| formula | standard entropy [J/(mol K)], experimental |
|---|---|
| Al2O3 (R-3c, corundum, 298.15 K) | 50.9 |
| BeO (bromellite, 298 K) | 13.77 |
| Fe (bcc, 298 K) | 27.2 |
| HBO2 (298.15 K) | 40 |
| Sb2Se3 (298.15 K) | 213 |
| BaSe (Fm-3m, B1, 298.15 K) | 90.8 |
| SiO2 (P41212, low cristobalite (α), 298 K) | 43.47 |
| CdBr2 (R-3m, C19, 298.15 K) | 137.24 |
| CuCN (monoclinic) | 90 |
| Li2S (298 K) | 61 |
| VO (cubic, 298 K) | 39 |
| SrMoO4 (tetragonal) | 141 |
| NaAlO2 | 70.42 |
| PbSO4 (anglesite, 298 K) | 148.6 |
| HgBr2 (298 K) | 171 |
| Pr2O3 (298 K) | 158.57 |
| CsI (Pm-3m, B2, 298.15 K) | 123.1 |
| ScI3 (298.15 K) | 188 |
| ZnS (sphalerite, 298 K) | 58.7 |
| TeCl4 (298 K) | 200.83 |
| P (red, 298 K) | 22.85 |
| CuF2 (monoclinic, 298 K) | 77.4 |
| Sn (silver (metallic), 298 K) | 51 |
| Fe2B (298 K) | 56.7 |